{"formula": "C (Fd-3m, diamond, type Ia, static loading, approximate, 298 K)", "source": "experimental", "Knoop hardness [GPa]": 70}
{"formula": "Si3N4 (α, average value, CVD crystals)", "source": "experimental", "Knoop hardness [GPa]": 23}
{"formula": "VC (cubic)", "source": "experimental", "Knoop hardness [GPa]": 26.5}
{"formula": "Mo2C (β, hexagonal)", "source": "experimental", "Knoop hardness [GPa]": 18}
{"formula": "B4C (rhombohedral, approximate)", "source": "experimental", "Knoop hardness [GPa]": 27}
{"formula": "AlP (F-43m, zincblende)", "source": "experimental", "Knoop hardness [GPa]": 5.5}
{"formula": "LiNbO3 ((0-110) face, long edge of indenter along [0001], along c, 298 K)", "source": "experimental", "Knoop hardness [GPa]": 7.8}
{"formula": "SiC (ceramic, 2000 g load, mixed 4H/6H, powder with 3.36 wt% O, 3.15 g/cm3)", "source": "experimental", "Knoop hardness [GPa]": 19.17}
{"formula": "B4C (rhombohedral, approximate value)", "source": "experimental", "Knoop hardness [GPa]": 27}
{"formula": "Al2O3 (ceramic, hot pressed)", "source": "experimental", "Knoop hardness [GPa]": 15.2}
{"formula": "SiO2 (quartz)", "source": "experimental", "Knoop hardness [GPa]": 7.5}
{"formula": "C (Fd-3m, diamond)", "source": "experimental", "Knoop hardness [GPa]": 98.1}
{"formula": "C (Fd-3m, diamond)", "source": "experimental", "Knoop hardness [GPa]": 100}
{"formula": "Cu3Au (disordered)", "source": "experimental", "Knoop hardness [GPa]": 0.9}
{"formula": "Ni (Fm-3m, fcc, minimum over indenter orientations and crystal faces)", "source": "experimental", "Knoop hardness [GPa]": 0.72}
{"formula": "BN (F-43m, cubic)", "source": "experimental", "Knoop hardness [GPa]": 48}
{"formula": "TiB2 (ceramic, hot pressed, typical value)", "source": "experimental", "Knoop hardness [GPa]": 26.5}
{"formula": "Al23O27N5 (ceramic, load 9.81 N)", "source": "experimental", "Knoop hardness [GPa]": 14.1}
{"formula": "SiC (ceramic, load 0.98 N, hot pressed, grade SiC-N)", "source": "experimental", "Knoop hardness [GPa]": 23.4}
{"formula": "SiC (ceramic, 1.65 wt% Al additive, hot pressed 2200 C)", "source": "experimental", "Knoop hardness [GPa]": 18.9}
{"formula": "AlP", "source": "experimental", "Knoop hardness [GPa]": 9.4}
{"formula": "TiO2", "source": "experimental", "Knoop hardness [GPa]": 10}
{"formula": "HfC (Fm-3m, NaCl structure, maximum over indenter orientations and crystal faces)", "source": "experimental", "Knoop hardness [GPa]": 25}
{"formula": "ZrB2 (500 g load, approximate value)", "source": "experimental", "Knoop hardness [GPa]": 17}